- YBa2Cu3O7 (4.2% porosity, nominal oxygen content): Poisson's ratio (experimental) 0.16
- TiB2 (hexagonal): Poisson's ratio (experimental) 0.11